Values from experiment

Experiment gives K5Mo(CN)7(H2O) (I-centred triclinic cell) a unit cell of a = 9.069 Å, b = 9.218 Å, c = 9.029 Å.
Experiment gives EuBa2Cu3O7 (oxygen content 7-δ) a unit cell of c = 11.715 Å.
Experiments find that Ba(UO2)3(OH)4(SeO3)2(H2O)3 (guilleminite) has a unit cell of a = 7.25 Å, b = 16.84 Å, c = 7.08 Å.
Experiment gives Li2B4O7 (I41cd, tetragonal) a unit cell of a = 9.47 Å, c = 10.26 Å.
Experiment gives Ba3(B3O6)2 (R3, hexagonal) a unit cell of a = 12.547 Å, c = 12.736 Å.
Experiment gives Li0.65Mn2.06O4 (Fd-3m, spinel, after first charge-discharge cycle) a unit cell of a = 8.213 Å.
Experiment gives Y2Ni2Ga (Mo2NiB2 type) a unit cell of a = 5.381 Å, b = 8.329 Å, c = 4.177 Å.
Experiment gives Co2N (orthorhombic deformed hcp) a unit cell of a = 2.842 Å, b = 4.627 Å, c = 4.33 Å.
Experiment gives Na2ZrSi2O7 (parakeldyshite) a unit cell of a = 6.629 Å, b = 8.814 Å, c = 5.434 Å.
Experiment gives NdCo5H2.2 a unit cell of a = 8.819 Å, b = 5.247 Å, c = 8.092 Å.
Experiment gives Na8SO4Si6Al6O24 (noselite) a unit cell of a = 9.05 Å.
Experiment gives BaCoO2 (P3121, hexagonal, BaZnO2 type) a unit cell of a = 5.85 Å, c = 6.73 Å.
Experiment gives PrSi2 (I41/amd, ThSi2 type, along c) a unit cell of c = 13.71 Å.
Experiment gives CdTe (F-43m, sphalerite, 298 K) a unit cell of a = 6.477 Å.
Experiment gives Ta6Ni16Si7 (Fm-3m, Th6Mn23 type (G phase)) a unit cell of a = 11.215 Å.
Experiment gives ZrO2 (Fm-3m, cubic fluorite) a unit cell of a = 5.14 Å.